Experiment gives Al0.08Ga0.92N (1.5e+19 carriers per cm³, Mg-doped p-type, OMVPE-grown, approximate, lowest value on heating, intergrain scattering, Hall) a hole mobility of 9 cm²/(V s).